formula & method & unit cell \\
\hline
Pb(Yb0.5Ta0.5)O3 (perovskite) & experiment & a = 4.13 Å \\
RbCsZnCl4 (orthorhombic, 298 K) & experiment & a = 9.567 Å, b = 7.347 Å, c = 12.707 Å \\
AlN & experiment & a = 3.12 Å \\
Al2O3 (Fd-3m, γ) & experiment & a = 7.94 Å \\
Rb2Ge4Se10 (monoclinic) & experiment & a = 6.834 Å, b = 11.276 Å, c = 12.45 Å \\
GeAs (monoclinic) & experiment & a = 22.124 Å, b = 3.777 Å, c = 9.448 Å \\
Pb5SeO7 (orthorhombic) & experiment & a = 7.428 Å, b = 11.71 Å, c = 11.37 Å \\
GeAs2 (orthorhombic) & experiment & a = 3.72 Å, b = 10.1 Å, c = 14.74 Å \\